compound & method & diffusion coefficient [cm²/s] \\
\hline
Cu0.971In0.029 (intrinsic diffusion coefficient, for In, 1043 K) & experiment & 7.4e-10 \\
MoO3 (film, CVD at 150 C, precursor/O2 ratio 1/28, as deposited, for Li) & experiment & 1.6e-11 \\
Li3Sb (chemical diffusion coefficient (not self-diffusion), maximum within phase's composition range, for Li, 633 K) & experiment & 7e-05 \\
Fe0.6Ni0.4 (self-diffusion (tracer) coefficient in homogeneous alloy, for Ni, 1473 K) & experiment & 1.08e-10 \\
Cu2O (oxygen pressure 3.4e-3 atm, for O, 1173 K) & experiment & 6.05e-11 \\
NaCl (solid at melting point, for Cl, 1073 K) & experiment & 6.6e-09 \\
Si (for P, 1363 K) & experiment & 1.15e-13 \\
Ti0.9026Mo0.0974 (bcc, impurity diffusion, for Zr, 1373 K) & experiment & 2.13e-09 \\
Zr (α, for Fe, 1096 K) & experiment & 2.9e-07 \\
Ti0.9261Zr0.0739 (bcc, impurity diffusion, for Mo, 1473 K) & experiment & 6.42e-09 \\
Fe (fcc, for Ni, 1273 K) & experiment & 2e-12 \\
Zr (α, for Au, 1113 K) & experiment & 1.3e-11 \\
Si (volume part of profile, neutron-irradiated silicon, for La, 1093 K) & experiment & 1.3e-14 \\
LaFeO3 (tracer, oxygen-deficient (3-delta), pO2 7 kPa, for O, 1173 K) & experiment & 1e-12 \\
Fe (Im-3m, polycrystal, α, ferromagnetic, for Nb, 1025 K) & experiment & 5.4e-12 \\
Fe (austenite, 5 at% C, for C, 1273 K) & experiment & 7.17e-07 \\
La0.8Sr0.2Mn0.8Fe0.2O3 (perovskite, tracer D*, oxygen content 3+delta, for O, 973 K) & experiment & 3e-15 \\
Ti0.965V0.035 (β, partial diffusion coefficient, for V, 1523 K) & experiment & 1.49e-08 \\
Co0.81Fe2.19O4 (self-diffusion, depends on oxygen pressure, for Co, 1353 K) & experiment & 2.7e-10 \\
LiTaO3 (Li out-diffusion, for Li, in the basal plane, 1673 K) & experiment & 2.5e-08 \\
Sn (I41/amd, β, for Ag, along c, 423 K) & experiment & 3.13e-09 \\
Co0.57Al0.43 (Pm-3m, B2, for Co, 1523 K) & experiment & 4.2e-10 \\
AgBr (for S, 573 K) & experiment & 2e-12 \\
Fe (α, for W, 1073 K) & experiment & 2e-12 \\
Ge (for Ag, 1123 K) & experiment & 9e-07 \\
Al (lattice diffusion, for Cu, 528 K) & experiment & 2.7e-14 \\
Au0.83Pd0.17 (partial (intrinsic) coefficient in chemical gradient, for Au, 898 K) & experiment & 9.2e-13 \\
Mg (for Mg, 741 K) & experiment & 4.4e-10 \\
Ag (2 at% solute in source alloy, for Sn, 1168 K) & experiment & 7.3e-09 \\
FeS (for Fe, 1073 K) & experiment & 8.6e-08 \\
Si (for Al, 1573 K) & experiment & 7e-11 \\
Li0.532Ga0.468 (β, 53.2 at.% Li, Li-rich, for Li, 298 K) & experiment & 1.2e-07 \\